Values from experiment

Na3AlF6 (cryolite) by measurement -> monoclinic angle β 90.2 °
Ca3Co3.8Ru0.2O9 (ceramic, misfit-layered, nominal composition) by measurement -> monoclinic angle β 98.1 °
In(CN)3 (monoclinic) by measurement -> monoclinic angle β 116.8 °
BaBiO3 (type 2 polymorph, monoclinic I2/m, synthesized or heat treated at 1125 C, 298 K) by measurement -> monoclinic angle β 90.095 °
Ni3(AsO4)2(H2O)8 (monoclinic) by measurement -> monoclinic angle β 102.1 °
SeCl4 (monoclinic) by measurement -> monoclinic angle β 117 °
Na2Ni(SO4)2(H2O)4 (nickelblödite) by measurement -> monoclinic angle β 100.7 °
Hg3Pb16Sb18S46 (marrucciite, monoclinic) by measurement -> monoclinic angle β 118.76 °